NaAl11O17 (beta alumina) | measured | elastic constant C66 108 GPa
Mg2SiO4 (forsterite, 700 K) | measured | elastic constant C66 74.6 GPa
HIO3 (α) | measured | elastic constant C66 15.8 GPa
U (alpha, 293 K) | measured | elastic constant C66 74.54 GPa
Mg2SiO4 (α) | measured | elastic constant C66 81 GPa
CaFeSi2O6 (hedenbergite, 298 K) | measured | elastic constant C66 60 GPa
LiCsSO4 (Pcmn axis setting, 298 K) | measured | elastic constant C66 16.7 GPa
Pb(Mg0.2333Nb0.4667Ti0.3)O3 (pseudo-tetragonal (4mm), poled along [001]) | measured | elastic constant C66 66 GPa
Al5SiO9.5 (mullite, 298 K) | measured | elastic constant C66 79 GPa
SiO2 (coesite, 298 K) | measured | elastic constant C66 59 GPa
Lu (P63/mmc, hcp, 77.2 K) | measured | elastic constant C66 29.12 GPa
KH2AsO4 (I-42d, tetragonal, 293 K) | measured | elastic constant C66 6.63 GPa